Experimental results

Experiments find that Pr (α, 673 K) has a linear thermal expansion coefficient of 6.8 10⁻⁶/K.

Experiment gives Cd (P63/mmc, hcp, in the basal plane, 273 to 373 K) a linear thermal expansion coefficient of 17 10⁻⁶/K.